Measured properties

Measurements on BiNb5O14 (298.15 K) yield a heat capacity of 386.8 J/(mol K).
Measurements on UB12 (298 K) yield a heat capacity of 169.58 J/(mol K).